Experimental results

As measured, Al (for Si) is found to have an activation energy of diffusion of 30.5 kcal/mol.